Experimental results

GaAs ((001) face, c(2x8) reconstruction, corrected value) was studied experimentally, and its ionisation energy equals 5.4 eV.

As measured, Mn2V2O7 (film, n-type film) is found to have an ionisation energy of 5.5 eV.

CuI was studied experimentally, and its ionisation energy equals 6 eV.

As measured, GaAs ((100) face, S-passivated surface, not clean; another sample) is found to have an ionisation energy of 6.3 eV.

As measured, PbTe is found to have an ionisation energy of 5 eV.

Cs2Te (photoemission threshold, Eg + Ea) was studied experimentally, and its ionisation energy equals 3.5 eV.

As measured, SiC (cubic) is found to have an ionisation energy of 7 eV.

BaO (photoemission threshold) was studied experimentally, and its ionisation energy equals 5 eV.

As measured, CuSCN (from valence band level versus vacuum) is found to have an ionisation energy of 5.3 eV.

Ar (solid, bulk solid) was studied experimentally, and its ionisation energy equals 14 eV.

Se (photoemission threshold) was studied experimentally, and its ionisation energy equals 6 eV.

As measured, AgBr (photoemission threshold) is found to have an ionisation energy of 6 eV.

MgO was studied experimentally, and its ionisation energy equals 6.7 eV.

GaAs (sum of gap and electron affinity) was studied experimentally, and its ionisation energy equals 5.5 eV.

As measured, SiC (p-type; sum of electron affinity and band gap) is found to have an ionisation energy of 6.5 eV.

Cu3BiS3 (film) was studied experimentally, and its ionisation energy equals 5.2 eV.